Laboratory data

Measurements on Bi yield a work function of 4.44 eV.